S6(NH)2 (1,4-isomer) | experimental | melting point 406 K
MgCuZn | experimental | melting point 1098 K
TiBr4 (I) | experimental | melting point 311.7 K
Pr (β (bcc)) | experimental | melting point 1205 K
UBi2 (incongruent, peritectic) | experimental | melting point 1283 K
FeO (wüstite) | experimental | melting point 1650 K
MoCl4 (β) | experimental | melting point 600 K
Rb3NdI6 | experimental | melting point 899 K
K2Ge4O9 | experimental | melting point 1310 K
Ni3Nb (orthorhombic) | experimental | melting point 1678 K
ZnP2 (P21/c, β, monoclinic) | experimental | melting point 1265 K
CdTe (F-43m, zinc blende, mean of experimental values) | experimental | melting point 1366.6 K
Ag3AsS3 | experimental | melting point 763 K
Y | experimental | melting point 1800 K
La2CaB10O19 | experimental | melting point 1338 K
CaSO4 | experimental | melting point 1673 K
MoC (incongruent) | experimental | melting point 2840 K
F (solid) | experimental | melting point 53.53 K
Cu2Mg | experimental | melting point 1070 K
LaS | experimental | melting point 2600 K
BeO | experimental | melting point 2783 K
MoB (I41/amd, α) | experimental | melting point 2871 K
Si | experimental | melting point 1680 K
NaBr (Fm-3m, NaCl type) | experimental | melting point 1013 K
LaAlO3 | experimental | melting point 2350 K
V | experimental | melting point 2140 K
Eu (α) | experimental | melting point 1095 K
HfN (Fm-3m, rock-salt) | experimental | melting point 3653.2 K
Na2HPO4(H2O)12 (incongruent) | experimental | melting point 309 K
Sb2Te3 | experimental | melting point 895 K
PBr3 (Pnma) | experimental | melting point 233 K
Cs | experimental | melting point 303 K